Experimental results

formula, source, density [g/cm³]
RbMnO4 (283.55 K), experimental, 3.235
"Pb (99.9% purity, 295 K)", experimental, 11.34
"Na2SO4(H2O)10 (mirabilite, given as specific gravity)", experimental, 1.48
"BaTiSi3O9 (P-62c, benitoite, calculated from X-ray cell)", experimental, 3.68
NaCl (halite), experimental, 2.168
"SiO2 (β-cristobalite, 678 K)", experimental, 2.194
KNO3 (niter), experimental, 2.09
"Pb3Sb8S15 (fülöppite, calculated from X-ray cell)", experimental, 5.19
Mn3(AsO4)(OH)3(H2O) (hemafibrite), experimental, 3.65
"Al2O3 (trigonal, 600 K)", experimental, 3.9608
"LiI (lithium-6 isotope, Eu-doped scintillator)", experimental, 4.06
Sn (cubic (FCC lattice)), experimental, 5.765
Bi4Ge3O12 (specific gravity), experimental, 7.13
Ba0.6K0.4BiO3 (Pm-3m), experimental, 7.47
"BaCO3 (Pnma, witherite)", experimental, 4.29
"FeS2 (Pa-3, pyrite, rounded specific gravity of mineral)", experimental, 5